composition	refractive index (lab-measured)
Al2(PO4)(SO4)OH(H2O)9 (at 589 nm, sanjuanite, least principal value)	1.484
Al2Si2O5(OH)4 (powder, kaolin)	1.55
Ca2Cu(B(OH)4)2(OH)4 (P-1, at 589 nm, henmilite, greatest principal value)	1.615
LiInS2 (at 600 nm, as-grown, greatest principal value)	2.2536
BaCa(CO3)2 (P21/m, at 589 nm, barytocalcite, greatest principal value)	1.686
NaH2AsO4(H2O)1 (at 671 nm, middle principal value)	1.5494
K2Mg2(SO4)3 (at 589 nm, langbeinite)	1.534
Ge (film, at 400 nm, 298 K)	2.3